Laboratory data

compound	activation energy of diffusion (experimental) [kJ/mol]
Au (fcc, lattice self-diffusion, for Au)	170
Mg2SiO4 (forsterite, for Ni, along c, 1422 to 1507 K)	193
Al0.92Zn0.08 (polycrystal, for Al, 613 to 733 K)	122.7
RbBr (for Kr, 460 to 600 K)	163
Ag (first term of two-exponential fit, for Ag, 550 to 1228 K)	171.1
Fe (Im-3m, α, for C)	85.4
Pd (for Pd, 1300 to 1800 K)	267
NiO (for Cr, 1603 to 1853 K)	230.27